Measured properties

compound	refractive index (measured)
CaCO3 (R-3c, at 687 nm, calcite, along c)	1.5
Mn3(PO4)B(OH)6 (at 589 nm, seamanite, greatest principal value)	1.7
Sb2O3 (film, at 546 nm, evaporated film)	2
Tb3Ga5O12 (Ia-3d, at 1064 nm, garnet)	2